ZnBaOS
Band gap: 3.9 eV

Cu2BaSnSe3S
Band gap: 1.55 eV